Values from experiment

When Mg2SiO4 (olivine, 298 K) is measured, the shear modulus is 81 GPa. Researchers measured RbCl (polycrystal, cubic, 293 K) and found that its shear modulus is 7.5 GPa. Researchers measured CdS (greenockite, isotropic average, constant electric field, 298 K) and found that its shear modulus is 17 GPa. When Mg2SiO4 (Pnma, forsterite (olivine), isotropic average, 298 K) is measured, the shear modulus is 81 GPa.